Laboratory data

- Tl (N5 (4d5/2), for Tl): core-level binding energy (measured) 386 eV
- AuSe (4f7/2, Au+ site, disordered deposit from aqueous solution, for Au): core-level binding energy (measured) 85.4 eV
- Rh (3d3/2, for Rh): core-level binding energy (measured) 311.9 eV
- Al (Al 2p, for Al): core-level binding energy (measured) 72.6 eV
- Co (film, 2p3/2, Co layer at MgO/Co interface, C 1s at 284.6 eV, for Co): core-level binding energy (measured) 777.9 eV
- Hf(Si0.5As0.5)As (ZrSiS type, 3d5/2, for As): core-level binding energy (measured) 40.8 eV
- Sr (4p1/2, for Sr): core-level binding energy (measured) 21.6 eV
- YBa2Cu3O7 (orthorhombic, 2p3/2, Cu2+ d9 component, for Cu, 300 K): core-level binding energy (measured) 932.9 eV
- MgCO3 (Mg 2p, for Mg): core-level binding energy (measured) 51.3 eV
- MnO2 (γ, 2p3/2, for Mn): core-level binding energy (measured) 642.2 eV
- SnO2 (3d5/2, for Sn): core-level binding energy (measured) 487.3 eV
- Hf (M4, for Hf): core-level binding energy (measured) 1716 eV
- Sm (4d3/2, for Sm): core-level binding energy (measured) 129 eV
- TiO1.984N0.016 (film, N 1s, substitutional N (Ti-N), sputtered film, for N): core-level binding energy (measured) 396 eV
- HfO2 (5p3/2, for Hf): core-level binding energy (measured) 32 eV
- FeSO4 (Fe 3p, C 1s reference 285 eV, for Fe): core-level binding energy (measured) 55.9 eV
- PrBa0.5Sr0.5Co2O5 (Pm-3m, cubic perovskite, 3d5/2, Pr3+ component; oxygen content 5+delta; one value for Ba-deficient series x=0-0.08, for Pr): core-level binding energy (measured) 927.3 eV
- Co (2s, relative to Fermi level, for Co): core-level binding energy (measured) 925.1 eV
- Ni(OH)2 (1s, for O): core-level binding energy (measured) 531.95 eV
- CsF (4p1/2, for Cs): core-level binding energy (measured) 170.7 eV
- Bi (4s1/2, for Bi): core-level binding energy (measured) 939 eV
- MoSi2 (2p3/2, for Si): core-level binding energy (measured) 99.6 eV
- CdF2 (1s, C 1s = 285.0 eV reference, for F): core-level binding energy (measured) 684.4 eV
- TiB2 (B 1s, for B): core-level binding energy (measured) 187.5 eV